Experiment gives Pb (monovacancy, trapping model analysis) a vacancy formation energy of 0.5 eV.
Experiment gives Au (monovacancy, for Au) a vacancy formation energy of 0.96 eV.
Experiment gives Ni a vacancy formation energy of 1.7 eV.
Experiment gives Au (monovacancy) a vacancy formation energy of 0.95 eV.
Experiments find that Pd (Fm-3m, fcc) has a vacancy formation energy of 1.85 eV.
Experiment gives Zn (for Zn) a vacancy formation energy of 0.51 eV.
Experiments find that Nb (bcc) has a vacancy formation energy of 2.65 eV.
Experiment gives Ta (bcc) a vacancy formation energy of 2.7 eV.
Experiment gives Ge a vacancy formation energy of 2.6 eV.
Experiments find that Ar (solid, for Ar) has a vacancy formation energy of 0.06 eV.
Experiments find that Ti (α (hcp)) has a vacancy formation energy of 1.27 eV.
Experiment gives Ge (from quenched-in acceptor attributed to vacancy) a vacancy formation energy of 2 eV.
Experiments find that Ag0.67Zn0.33 (α) has a vacancy formation energy of 0.83 eV.
Experiments find that Si (neutral vacancy, uncertainty 0.5 eV) has a vacancy formation energy of 3.6 eV.
Experiments find that Ag0.781Zn0.219 (α, effective formation enthalpy, trapping model) has a vacancy formation energy of 1 eV.